{"formula": "Fe3O4 (Fd-3m, powder, spinel, isothermal, 2nd-order Birch-Murnaghan fit, K'=4 fixed, 1100 K)", "source": "lab-measured", "bulk modulus [GPa]": 136}
{"formula": "Fe0.943O (cubic, adiabatic, 298 K)", "source": "lab-measured", "bulk modulus [GPa]": 155}
{"formula": "(Mg0.22Fe0.78)3Al2Si3O12 (garnet, adiabatic, 298 K)", "source": "lab-measured", "bulk modulus [GPa]": 177}
{"formula": "Gd2Zr2O7 (Fd-3m, pyrochlore)", "source": "lab-measured", "bulk modulus [GPa]": 178}
{"formula": "ZnS (powder, high-pressure phase, extrapolated to zero pressure)", "source": "lab-measured", "bulk modulus [GPa]": 85}
{"formula": "Lu (hcp)", "source": "lab-measured", "bulk modulus [GPa]": 50}
{"formula": "AgI (β)", "source": "lab-measured", "bulk modulus [GPa]": 24}
{"formula": "Cd (Reuss value from measured single-crystal elastic constants, 80 K)", "source": "lab-measured", "bulk modulus [GPa]": 52}
{"formula": "PbTe (Fm-3m, NaCl-type, Birch-Murnaghan fit)", "source": "lab-measured", "bulk modulus [GPa]": 46}
{"formula": "Au (approximate value)", "source": "lab-measured", "bulk modulus [GPa]": 170}
{"formula": "GaSb (F-43m, zincblende)", "source": "lab-measured", "bulk modulus [GPa]": 56}
{"formula": "Al (from single-crystal elastic constants, 298 K)", "source": "lab-measured", "bulk modulus [GPa]": 78}
{"formula": "UPt3", "source": "lab-measured", "bulk modulus [GPa]": 209}
{"formula": "KBr (isothermal, 225 K)", "source": "lab-measured", "bulk modulus [GPa]": 15}
{"formula": "SiO2 (P42/mnm, stishovite, adiabatic)", "source": "lab-measured", "bulk modulus [GPa]": 306}
{"formula": "Al2O3 (α)", "source": "lab-measured", "bulk modulus [GPa]": 253}
{"formula": "KCl (Fm-3m, rock salt, isothermal, from single-crystal elastic constants, 298 K)", "source": "lab-measured", "bulk modulus [GPa]": 17}
{"formula": "Ti4AlN2.9", "source": "lab-measured", "bulk modulus [GPa]": 216}
{"formula": "Ni2SiO4 (Fd-3m, powder, spinel)", "source": "lab-measured", "bulk modulus [GPa]": 214}
{"formula": "YBa2Cu4O8 (powder)", "source": "lab-measured", "bulk modulus [GPa]": 112}
{"formula": "Si3N4 (ceramic)", "source": "lab-measured", "bulk modulus [GPa]": 235}
{"formula": "KBr (adiabatic, from single-crystal elastic constants, 298 K)", "source": "lab-measured", "bulk modulus [GPa]": 15}
{"formula": "Fe2O3 (R-3c, hematite, adiabatic, sample density 5.007 g/cm3)", "source": "lab-measured", "bulk modulus [GPa]": 195}
{"formula": "SiO2 (amorphous, fused silica, Corning 7940)", "source": "lab-measured", "bulk modulus [GPa]": 37}
{"formula": "Mg3Al2Si3O12 (pyrope)", "source": "lab-measured", "bulk modulus [GPa]": 171}
{"formula": "Mg3Al2Si3O12 (pyrope, 300 K)", "source": "lab-measured", "bulk modulus [GPa]": 169}
{"formula": "Ca3Al2(O4H4)3 (powder, katoite (hydrogrossular))", "source": "lab-measured", "bulk modulus [GPa]": 66}
{"formula": "GaAs (77.4 K)", "source": "lab-measured", "bulk modulus [GPa]": 78}
{"formula": "SrTe (Fm-3m, rock-salt (B1))", "source": "lab-measured", "bulk modulus [GPa]": 40}
{"formula": "Hg (solid, solid Hg)", "source": "lab-measured", "bulk modulus [GPa]": 28}
{"formula": "LaS", "source": "lab-measured", "bulk modulus [GPa]": 89}
{"formula": "H (solid, isothermal, 4 K)", "source": "lab-measured", "bulk modulus [GPa]": 0.2}